In the laboratory, C (Fd-3m, diamond, infrared) shows a refractive index of 2.4.
In the laboratory, Al2O3 (at 633 nm) shows a refractive index of 1.77.
In the laboratory, ZnS shows a refractive index of 2.27.
In the laboratory, LiAl(SiO3)2 (at 589 nm, spodumene) shows a refractive index of 1.666.
According to lab measurements, Al2SiO4F2 (at 589 nm, topaz, greatest principal value) has a refractive index of 1.62.
According to lab measurements, MoS2 (at 852 nm, in the basal plane) has a refractive index of 4.336.
In the laboratory, Al2O3 (R-3c, at 589 nm, corundum, average index) shows a refractive index of 1.76.
According to lab measurements, Cd(OH)2 (at 589 nm, least principal value) has a refractive index of 1.7.
According to lab measurements, Fe(TaO3)2 (at 589 nm, tapiolite) has a refractive index of 2.27.
According to lab measurements, NiSO4(H2O)7 (at 589 nm, greatest principal value, 298 K) has a refractive index of 1.492.
In the laboratory, Cs2Ce(NO3)6 (at 589 nm, middle principal value) shows a refractive index of 1.663.
In the laboratory, Na2ZrSi3O9(H2O)2 (at 589 nm, catapleiite, least principal value) shows a refractive index of 1.59.
In the laboratory, NaAlSiO4 (at 589 nm, nephelite, along c) shows a refractive index of 1.538.
According to lab measurements, Pb3O4 (at 670.8 nm, along c) has a refractive index of 2.44.
According to lab measurements, CdGeP2 (at 1600 nm, in the basal plane) has a refractive index of 3.247.
In the laboratory, NiSeO4(H2O)6 (at 589 nm, tetragonal) shows a refractive index of 1.5393.
According to lab measurements, SiO2 (at 434.047 nm, quartz, absolute index (relative to vacuum), along c, 1038 K) has a refractive index of 1.5532.
In the laboratory, Se (at 1060 nm, trigonal (32), in the basal plane, 293 K) shows a refractive index of 2.79.
In the laboratory, CaCO3 (powder, average index, whiting filler) shows a refractive index of 1.6.
In the laboratory, NaCl (optical frequencies) shows a refractive index of 1.54.
In the laboratory, NH4VO3 (at 589 nm, middle principal value) shows a refractive index of 1.9.
According to lab measurements, SnSe2 (at 589 nm, middle principal value) has a refractive index of 3.26.
According to lab measurements, Cu2(UO2)2V2O8(OH)2(H2O)6 (P21/c, at 589 nm, sengierite, middle principal value) has a refractive index of 1.94.
According to lab measurements, C (Fd-3m, diamond) has a refractive index of 2.42.